Reported measurements

[lab-measured] PrTiO3 (orthorhombic): magnetic order = antiferromagnetic
[lab-measured] MnCr2O4 (spinel, ferrimagnetic spiral below about 18 K): magnetic order = ferrimagnetic
[lab-measured] FeSO4F (tavorite): magnetic order = antiferromagnetic
[lab-measured] TmNi2B2C (incommensurate spin density wave): magnetic order = antiferromagnetic
[lab-measured] FePd3 (Pm-3m, Cu3Au type): magnetic order = ferromagnetic
[lab-measured] La2CuO4 (Cu spins): magnetic order = antiferromagnetic
[lab-measured] Sr4Ru3O10 (c-axis ferromagnetism, in-plane metamagnetism below 50 K): magnetic order = ferromagnetic
[lab-measured] FeF2 (P42/mnm, rutile, spins along c axis): magnetic order = antiferromagnetic
[lab-measured] HoIn3 (Pm-3m, AuCu3 type): magnetic order = antiferromagnetic
[lab-measured] Dy (below 85 K, easy direction in basal plane): magnetic order = ferromagnetic
[lab-measured] CrPt (ordered f.c. tetragonal, c/a < 1): magnetic order = antiferromagnetic
[lab-measured] LaFeAsO (polycrystal, 100 K): magnetic order = antiferromagnetic